Measured properties

In the laboratory, Cs2NaTbCl6 (for Tb-Cl) shows a bond length of 2.69 Å. In the laboratory, Zn (hcp, for Zn-Zn, 298 K) shows a bond length of 2.7 Å. In the laboratory, NCl3 (Pnma, for N-Cl, 148 K) shows a bond length of 1.75 Å. In the laboratory, BiCl3 (within slightly asymmetric BiCl3 molecule, for Bi-Cl) shows a bond length of 2.5 Å. In the laboratory, LiClO4(H2O)3 (P63mc, for Cl-O) shows a bond length of 1.44 Å. According to lab measurements, HoH3 (LaF3 type (revised), hexagonal, measured on the deuteride HoD3, shortest distance, for Ho-H) has a bond length of 2.1 Å. In the laboratory, Ni3S2 (R32, powder, heazlewoodite, for Ni-S) shows a bond length of 2.27 Å. In the laboratory, Mg3Al2Si3O12 (Ia-3d, garnet, X site, shorter of two sets of four, for Mg-O) shows a bond length of 2.197 Å.